Fe0.942Si0.058 (3 wt% Si, grain-oriented sheet, saturation flux density) by measurement -> saturation magnetisation 2.01 T
Fe0.512Ni0.488 (50Ni-Fe wt%) by measurement -> saturation magnetisation 1.6 T
Fe (saturation value at 0 K) by measurement -> saturation magnetisation 2.2 T
LuFeO3 (weak ferromagnetism of canted antiferromagnet, along easy axis, along c, 298 K) by measurement -> saturation magnetisation 0.0119 T
Nd2Fe17N2.3 (298 K) by measurement -> saturation magnetisation 1.69 T
TiO2 (film, approximate; defect-related ferromagnetism, undoped 220 nm laser-ablated film on LaAlO3, field in plane, 300 K) by measurement -> saturation magnetisation 0.0251 T
NiFe2O4 (approximate, 298 K) by measurement -> saturation magnetisation 0.314 T
Fe0.7Co0.3 by measurement -> saturation magnetisation 2.45 T
Fe2O3 (R-3c, hematite (alpha, corundum structure), weak ferromagnetic moment of canted antiferromagnet) by measurement -> saturation magnetisation 0.00314 T
Fe (polycrystal, remelted electrolytic or sintered carbonyl iron) by measurement -> saturation magnetisation 2.163 T
Ni0.795Fe0.180Mo0.025 by measurement -> saturation magnetisation 0.87 T
Mn2.9Ga (I4/mmm, film, D0_22, on SrTiO3 (001), 300 K) by measurement -> saturation magnetisation 0.339 T
Mn3.85Ni0.15N (film, epitaxial film on SrTiO3(001), 298 K) by measurement -> saturation magnetisation 0.0327 T
Fe20Ni60B20 (amorphous, film, sputtered, spontaneous value extrapolated from high field) by measurement -> saturation magnetisation 0.56 T
MnAs (P63/mmc, NiAs type) by measurement -> saturation magnetisation 0.792 T
Fe0.942Si0.058 (3 mass% Si) by measurement -> saturation magnetisation 2 T